{"formula": "MnUO4", "source": "experimental", "Curie-Weiss temperature [K]": -8}
{"formula": "LiZn0.5Mn1.5O4 (Fd-3m, spinel)", "source": "experimental", "Curie-Weiss temperature [K]": 35}
{"formula": "(NH4)2Mn(SO4)2(H2O)6", "source": "experimental", "Curie-Weiss temperature [K]": -0}
{"formula": "RbNiF3 (P63/mmc, 6H)", "source": "experimental", "Curie-Weiss temperature [K]": -300}